Reported measurements

- Ag: bulk modulus (measured) 99.3 GPa
- CsI (isothermal, 298 K): bulk modulus (measured) 11.56 GPa
- MgO (Fm-3m, periclase, isothermal, K' fixed at 4.15, 298 K): bulk modulus (measured) 160 GPa
- Ti (P63/mmc, hcp, isothermal, 298 K): bulk modulus (measured) 106.3 GPa